{"formula": "Co (polycrystal, for Fe, 1223 to 1643 K)", "source": "experimental", "diffusion prefactor D0 [cm²/s]": 0.11}
{"formula": "Mo (Im-3m, bcc, second term of two-exponential fit, for Mo, 1363 to 2723 K)", "source": "experimental", "diffusion prefactor D0 [cm²/s]": 139}
{"formula": "Fe0.8V0.2 (Im-3m, alpha, chemical interdiffusion, for V, 1223 to 1523 K)", "source": "experimental", "diffusion prefactor D0 [cm²/s]": 0.71}
{"formula": "Zr (Im-3m, polycrystal, β, for Mo, 1173 to 1473 K)", "source": "experimental", "diffusion prefactor D0 [cm²/s]": 0.0363}
{"formula": "Fe (polycrystal, γ, for S, 1173 to 1523 K)", "source": "experimental", "diffusion prefactor D0 [cm²/s]": 1.7}
{"formula": "Ti (polycrystal, β, high-energy term of two-exponential fit, for Ni, 1203 to 1923 K)", "source": "experimental", "diffusion prefactor D0 [cm²/s]": 20}
{"formula": "NiO (for Ni, 1455 to 2035 K)", "source": "experimental", "diffusion prefactor D0 [cm²/s]": 0.048}
{"formula": "SiO2 (tritium, for H, 473 to 1073 K)", "source": "experimental", "diffusion prefactor D0 [cm²/s]": 10}
{"formula": "Ni53Sb47 (P63/mmc, B8_2, for Sb, in the basal plane)", "source": "experimental", "diffusion prefactor D0 [cm²/s]": 3.4}
{"formula": "ZnO (for Zn, 1273 to 1523 K)", "source": "experimental", "diffusion prefactor D0 [cm²/s]": 1.3e-06}
{"formula": "Fe (fcc, for C)", "source": "experimental", "diffusion prefactor D0 [cm²/s]": 0.25}
{"formula": "Fe0.9538Si0.0462 (14C tracer, for C, 773 to 1073 K)", "source": "experimental", "diffusion prefactor D0 [cm²/s]": 0.8}
{"formula": "Fe (polycrystal, fcc, for Co, 1223 to 1633 K)", "source": "experimental", "diffusion prefactor D0 [cm²/s]": 0.77}
{"formula": "Co0.524Ga0.476 (polycrystal, for Co, 1256 to 1386 K)", "source": "experimental", "diffusion prefactor D0 [cm²/s]": 2700}
{"formula": "Si (for N, 1073 to 1473 K)", "source": "experimental", "diffusion prefactor D0 [cm²/s]": 0.0027}
{"formula": "SiO2 (amorphous, interstitial molecular oxygen, for O2)", "source": "experimental", "diffusion prefactor D0 [cm²/s]": 0.00027}